[experimental] TiO2 (I41/amd, anatase, 623 K): unit cell = a = 3.79 Å, c = 9.55 Å
[experimental] Pb3CaNa(PO4)3 (P63/m, powder, apatite-type): unit cell = a = 9.66 Å, c = 7.08 Å
[experimental] CaCO3 (P63/mmc, vaterite, proposed larger hexagonal cell, P6_3/mmc): unit cell = c = 16.96 Å
[experimental] Hg2Cu2F6O (distorted pyrochlore): unit cell = a = 10.36 Å, c = 10.44 Å
[experimental] Li3Hg (Fm-3m, BiF3 type): unit cell = a = 6.6 Å
[experimental] GaN (300 K): unit cell = a = 3.18 Å, c = 5.17 Å
[experimental] (NH4)3VF6 (cubic): unit cell = a = 9.04 Å
[experimental] Co(NH3)6(SO4)Br (Fm-3m, K2PtCl6 type): unit cell = a = 10.51 Å
[experimental] (PbS)1.14NbS2 (NbS2 (H) subcell of misfit layer compound): unit cell = a = 3.31 Å, b = 5.8 Å, c = 23.81 Å
[experimental] Ce0.9Sm0.1O2 (oxygen-deficient, O2-delta): unit cell = a = 5.43 Å
[experimental] CePO4 (P3121): unit cell = a = 7.05 Å, c = 6.44 Å
[experimental] NiMgBi (C1): unit cell = a = 6.15 Å
[experimental] PbBi4Te7 (trigonal): unit cell = c = 24.04 Å
[experimental] Zr4Ru2N (Fd-3m, eta (filled Ti2Ni type)): unit cell = a = 12.3 Å
[experimental] Dy2Fe3Si5 (P4/mnc): unit cell = c = 5.49 Å
[experimental] PbTiO3 (Pm-3m, cubic perovskite, 763 K): unit cell = a = 3.97 Å
[experimental] TlSe (I4/mcm, TlSe type (tI16)): unit cell = a = 8.04 Å, c = 7.01 Å
[experimental] Ca2SiO4 (powder, β, P21/n setting, sintered at 1100 °C): unit cell = a = 5.51 Å, b = 6.76 Å, c = 9.31 Å
[experimental] NbS (orthorhombic): unit cell = a = 3.34 Å, b = 5.86 Å, c = 6.37 Å
[experimental] Tl2CaFe(NO2)6 (J2_1 or related): unit cell = a = 10.32 Å
[experimental] Mo0.59C0.41 (Fm-3m, polycrystal, alpha-MoC1-x, B1 (NaCl type)): unit cell = a = 4.28 Å
[experimental] Au2Mn (293 K): unit cell = a = 3.36 Å
[experimental] La3Ge1.48Se7 (hexagonal): unit cell = a = 10.77 Å, c = 6.08 Å
[experimental] Ca2Al(OH)6Cl: unit cell = a = 5.72 Å, c = 6.9 Å
[experimental] Pt3Mg (P4/mmm, L6_0): unit cell = a = 3.88 Å, c = 3.72 Å
[experimental] BaSe3 (P-421m, powder, BaS3 type): unit cell = a = 7.28 Å, c = 4.25 Å
[experimental] Eu3Ga2As4 (monoclinic, 200 K): unit cell = a = 13.39 Å, b = 10.43 Å, c = 6.73 Å
[experimental] Na2PrO3 (α, cubic): unit cell = a = 4.84 Å
[experimental] NiSb0.9As0.1 (P63/mmc, B8): unit cell = a = 3.92 Å, c = 5.14 Å
[experimental] SrFeO3 (powder, orthorhombic, oxygen-deficient SrFeO3-delta): unit cell = b = 7.71 Å, c = 5.47 Å
[experimental] LiAlTiO4 (Fd-3m, spinel): unit cell = a = 8.34 Å
[experimental] Re0.992Ti0.008 (P63/mmc, hcp (αRe)): unit cell = a = 2.76 Å, c = 4.45 Å